Experimental results

- Zr1.5Nb1.5Fe (hexagonal, approximate composition from EDX): unit cell (experimental) a = 5.4 Å, c = 8.8 Å
- TiCr (Im-3m, A2 (bcc)): unit cell (experimental) a = 3.12 Å
- Ta3Mn3N (Fd-3m, eta (filled Ti2Ni type)): unit cell (experimental) a = 11.35 Å
- TaN (hexagonal): unit cell (experimental) a = 5.191 Å, c = 2.906 Å
- BaTiO3 (ceramic, tetragonal, hydrogen-reduced; same as nonreduced ceramic, 298 K): unit cell (experimental) a = 3.991 Å, c = 4.03 Å
- CsBeF3: unit cell (experimental) a = 4.84 Å, b = 6.06 Å, c = 12.82 Å
- NaAlSi3O8 (albite, synthetic, grown at 500 C for 56 days, 2 kbar): unit cell (experimental) a = 8.151 Å, b = 12.82 Å, c = 7.134 Å
- MgNd2TiO6 (powder, monoclinic perovskite): unit cell (experimental) a = 5.466 Å, b = 5.59 Å, c = 7.777 Å
- CuFe2O4 (double rutile chain structure): unit cell (experimental) b = 10.689 Å, c = 3.02 Å
- Ba(OH)2 (monoclinic): unit cell (experimental) a = 6.783 Å, b = 7.926 Å, c = 9.244 Å
- CuAs2O4 (powder, trippkeite): unit cell (experimental) a = 8.57 Å
- MgMn2O4 (tetragonally distorted spinel, face-centred pseudo-cubic cell, 298 K): unit cell (experimental) a = 8.128 Å